As measured, CrSi2 (P6222, C40, along c) is found to have a hole mass of 5 m_e. As measured, In0.53Ga0.47As (heavy holes) is found to have a hole mass of 0.51 m_e. Ge (heavy holes, 4 K) was studied experimentally, and its hole mass equals 0.35 m_e. InSb (heavy holes, 300 K) was studied experimentally, and its hole mass equals 0.4 m_e.